How wide is the band gap in Cu2PbGeS4? It's approximately 1.55 eV. How wide is the band gap in AgLa3GeS7? It's around 2.5 eV.